Cs2ZnGe3Se8 is a semiconductor with a band gap of about 2.31 eV.

For hafnium(IV) selenide, the band gap is around 1.13 eV.